Laboratory data

[measured] Y (electrical conductivity): resistivity = 59.5 μΩ cm
[measured] Zr (273 K): resistivity = 39 μΩ cm